Reported measurements

Experiment gives GaN (acceptor, approximate, activated by electron beam irradiation, for Mg) a defect level above the valence band of 0.16 eV.
Experiment gives Ge (donor, for Au) a defect level above the valence band of 0.053 eV.
Experiments find that InSb (acceptor, higher of two levels, for Au) has a defect level above the valence band of 0.066 eV.
Experiment gives InP (donor, substitutional, for V, 4 K) a defect level above the valence band of 0.21 eV.
Experiments find that PbS (acceptor, for excess S) has a defect level above the valence band of 0.001 eV.
Experiments find that Si (single donor, +/0, for vacancy) has a defect level above the valence band of 0.03 eV.
Experiments find that Si (for cobalt-hydrogen complex CoH) has a defect level above the valence band of 0.17 eV.
Experiments find that CdSe (donor (0/+), substitutional on cation site, for Ti) has a defect level above the valence band of 1.69 eV.
Experiment gives GaAs (F-43m, zincblende, acceptor, for Cu) a defect level above the valence band of 0.145 eV.
Experiment gives Si (<100> pair, for Fe-In pair) a defect level above the valence band of 0.15 eV.
Experiments find that GaAs (acceptor, Ni on Ga site, Ni3+/Ni2+, for Ni) has a defect level above the valence band of 0.35 eV.
Experiments find that Si (substitutional, for Au) has a defect level above the valence band of 0.632 eV.
Experiments find that Ga2O3 (β, acceptor, peak specific to Mg doping, approximate, for Mg) has a defect level above the valence band of 1.05 eV.
Experiments find that CdTe (acceptor, singly ionised V_Cd-, for Cd vacancy) has a defect level above the valence band of 0.06 eV.
Experiment gives Si (for FeGa pair) a defect level above the valence band of 0.24 eV.
Experiment gives Si (donor 0/+, substitutional, for Mn) a defect level above the valence band of 0.34 eV.
Experiment gives SiC (P63mc, 6H, acceptor, thermal ionisation, for Ga) a defect level above the valence band of 0.29 eV.
Experiment gives GaAs (level HL3, apparent thermal emission activation energy, for Fe) a defect level above the valence band of 0.59 eV.
Experiments find that SiC (P63mc, 6H, acceptor, one of several levels listed, for Be) has a defect level above the valence band of 0.6 eV.
Experiment gives Si (acceptor, substitutional, dilute limit, for B) a defect level above the valence band of 0.045 eV.
Experiment gives GaAs (acceptor, 0/-, Ga site, for Fe) a defect level above the valence band of 0.52 eV.
Experiments find that Y3Al5O12 (Ia-3d, garnet, deep donor (0/+), Ce3+/Ce4+, on Y site, for Ce) has a defect level above the valence band of 2.4 eV.
Experiments find that SiC (P63mc, 6H, acceptor, for B) has a defect level above the valence band of 0.698 eV.
Experiments find that GaN (acceptor, Mn 3+/2+ transition, Ga site, approximate, for Mn) has a defect level above the valence band of 1.8 eV.
Experiments find that Ge (acceptor ionisation energy, for Ga) has a defect level above the valence band of 0.011 eV.
Experiment gives Si (acceptor, for Ni, 300 K) a defect level above the valence band of 0.77 eV.
Experiments find that C (diamond, substitutional acceptor, type IIb, approximate, for B) has a defect level above the valence band of 0.35 eV.
Experiment gives Si (donor, V0/V+ transition, hole emission activation energy, approximate, metastable V+, for vacancy) a defect level above the valence band of 0.05 eV.
Experiment gives GaAs (donor, Ti3+/Ti4+, Ga site, for Ti) a defect level above the valence band of 0.6 eV.
Experiments find that GaN (acceptor, irradiated n-type, for Ga vacancy) has a defect level above the valence band of 1 eV.
Experiments find that Ge (substitutional Cu, double acceptor, -/2-, p-type Ge, for Cu, 145 K) has a defect level above the valence band of 0.322 eV.
Experiments find that Si (hole trap, for Fe_i-H complex (interstitial Fe, hydrogen)) has a defect level above the valence band of 0.31 eV.